Experiments find that Na8Eu2(Si2Te6)2 has a density of 4.355 g/cm³.
Experiments find that CaMg(CO3)2 (R-3, dolomite, given as specific gravity) has a density of 2.872 g/cm³.
Experiment gives CuIO3(OH) (Pnma, salesite) a density of 4.77 g/cm³.
Experiments find that ZnGa2S4 (defect chalcopyrite, structure assignment marked uncertain) has a density of 3.8 g/cm³.
Experiments find that Fe (specific gravity, commercial purity) has a density of 7.86 g/cm³.
Experiments find that Ca(MnO4)2(H2O)5 (specific gravity) has a density of 2.4 g/cm³.
Experiment gives Ag5.94Pb13.74Sb20.84S48 (fizélyite, monoclinic, calculated from X-ray cell) a density of 5.644 g/cm³.
Experiment gives Na0.62WO3 (cubic, X-ray density, 508 K) a density of 7.241 g/cm³.